Laboratory data

Measurements on K2Mg5Al(OH)4Si5Al3O20 (at 589 nm, eastonite, greatest principal value) yield a refractive index of 1.6.

By experiment, one obtains for KAlSiO4 (at 589 nm, kaliophilite, pure end member, along c) a refractive index of 1.5.

By experiment, one obtains for Ce (at 578 nm) a refractive index of 1.9.

By experiment, one obtains for SrB6O10(H2O)4 (at 589 nm, tunellite, least principal value) a refractive index of 1.5.

By experiment, one obtains for Fe2Al2(UO2)2(PO4)4(SO4)(OH)2(H2O)20 (at 589 nm, coconinoite, middle principal value) a refractive index of 1.6.

By experiment, one obtains for AlCs(SO4)2(H2O)12 (Pa-3, at 589 nm, 293 K) a refractive index of 1.5.

Measurements on HCa2Fe2Si5O15 (at 589 nm, babingtonite, least principal value) yield a refractive index of 1.7.

Measurements on C (at 546 nm, α-graphite, along c) yield a refractive index of 1.8.

By experiment, one obtains for Y3Al5O12 (garnet, Nd-doped) a refractive index of 1.8.

By experiment, one obtains for Pb(NbO3)2 (at 671 nm, greatest principal value) a refractive index of 2.6.

By experiment, one obtains for SrSO4 (at 687 nm, celestine, least principal value, 291 K) a refractive index of 1.6.

By experiment, one obtains for Ca2Al2SiO2(OH)10(H2O)2.25 (R-3m, at 589 nm, strätlingite, in the basal plane) a refractive index of 1.5.